Measured properties

composition, source, defect level above the valence band [meV]
"Ge (second of two levels, for Cr)", measured, 120
"In0.09Ga0.91N (film, acceptor, for Mg)", measured, 204